{"formula": "URhGe (zero field, for U, along c)", "source": "experimental", "ordered moment [μB]": 0.4}
{"formula": "Co (net of 3d and 4s parts, for Co)", "source": "experimental", "ordered moment [μB]": 1.71}
{"formula": "EuSe (Fm-3m, NaCl type, extrapolated to 0 K, for Eu)", "source": "experimental", "ordered moment [μB]": 6.96}
{"formula": "NdBa2Cu3O6.1 (Cu2 site, at room temperature, for Cu, in the basal plane, 298 K)", "source": "experimental", "ordered moment [μB]": 0.4}
{"formula": "NiS (just below the first-order magnetic transition, for Ni)", "source": "experimental", "ordered moment [μB]": 1.5}
{"formula": "Ba2FeF6 (I4/mmm, for Fe, 4.2 K)", "source": "experimental", "ordered moment [μB]": 3.46}
{"formula": "V2O3 (for V)", "source": "experimental", "ordered moment [μB]": 1.2}
{"formula": "Ca2CuO3 (approximate value, for Cu)", "source": "experimental", "ordered moment [μB]": 0.1}